GaP0.15As0.85 (1.5e+17 carriers per cm³, epitaxial, n-type, Se, Te or Sn doped, 300 K) by measurement -> electron mobility 4000 cm²/(V s)
GaAs (film, n-type, epitaxial, grown by MBE, 77 K) by measurement -> electron mobility 105000 cm²/(V s)